{"formula": "Ag0.95Pd0.05", "source": "experimental", "thermal conductivity [W/(m K)]": 222}
{"formula": "Cu (398 K)", "source": "experimental", "thermal conductivity [W/(m K)]": 400}
{"formula": "BaTiO3 (ceramic, 3.4% porosity, 300 K)", "source": "experimental", "thermal conductivity [W/(m K)]": 1.79}
{"formula": "TiO2 (ceramic, 293 K)", "source": "experimental", "thermal conductivity [W/(m K)]": 6}
{"formula": "C (diamond, 298 K)", "source": "experimental", "thermal conductivity [W/(m K)]": 2090}
{"formula": "Pd (273 to 373 K)", "source": "experimental", "thermal conductivity [W/(m K)]": 75.2}
{"formula": "Cu (573 K)", "source": "experimental", "thermal conductivity [W/(m K)]": 373}
{"formula": "Fe0.65Ni0.35", "source": "experimental", "thermal conductivity [W/(m K)]": 10}
{"formula": "TiNiSn0.95Sb0.05 (polycrystal, half-Heusler, lattice part, ball-milled and shock-compacted, submicron grains, 298 K)", "source": "experimental", "thermal conductivity [W/(m K)]": 3.7}
{"formula": "Al2O3 (ceramic, 99% alumina, sintered, not fully dense, 293 K)", "source": "experimental", "thermal conductivity [W/(m K)]": 29.3}
{"formula": "Nb4AlC3 (413 MAX phase, 300 K)", "source": "experimental", "thermal conductivity [W/(m K)]": 13}
{"formula": "Mn3O4 (ceramic, bulk density 4.21 g/cm3, not fully dense, 422 K)", "source": "experimental", "thermal conductivity [W/(m K)]": 5.9}